compound, source, superconducting temperature [K]
"HgBa2Ca2Cu3O8 (nominal formula, oxygen excess O8+x, x not stated; atmospheric pressure)", lab-measured, 135